Measured properties

- Ag2SO3 (powder, UV-vis diffuse reflectance): optical gap (measured) 3.3 eV
- Zn0.95Co0.05O (film, wurtzite, direct, film on glass deposited at 450 °C, optical transmittance fit): optical gap (measured) 3.0 eV
- Tl3VS4 (I-43m, optical transmittance edge): optical gap (measured) 1.8 eV
- CuIn0.65Al0.35Se2 (film, absorber layer in photovoltaic device): optical gap (measured) 1.4 eV
- TiO2 (I41/amd, film, anatase, sputtered, annealed at 700-800 C, optical absorption edge): optical gap (measured) 3.6 eV
- ZnSe (film, direct, sputtered at 80 W, 170 nm thick, optical absorption Tauc plot): optical gap (measured) 2.6 eV
- B (R-3m, polycrystal, beta-rhombohedral, quasi-polycrystal, from maximum slope, photoconductivity edge): optical gap (measured) 1.6 eV
- SnS (film, orthorhombic, direct, p-type, vacuum evaporated, Sn:S = 1:0.84, UV-vis absorption Tauc plot): optical gap (measured) 1.4 eV
- As2Se3 (amorphous, glass, approximate): optical gap (measured) 1.9 eV
- TiO2 (tetragonal, along c, 0 K): optical gap (measured) 3.0 eV
- TiO2 (I41/amd, film, anatase, PLD film on α-Al2O3 (0001)): optical gap (measured) 3.2 eV
- ZnHg3S2Cl4: optical gap (measured) 2.6 eV
- ZnO (film, Li-doped, sol-gel, low end of 300-600 C annealing, transmittance first derivative): optical gap (measured) 3.3 eV
- C (Fd-3m, diamond, absorption edge, 298 K): optical gap (measured) 5.5 eV
- NaLa(WO4)2 (powder, UV absorption spectroscopy): optical gap (measured) 4.1 eV
- SnO2 (P42/mnm, rutile, direct, E parallel to c, along c, 298 K): optical gap (measured) 3.8 eV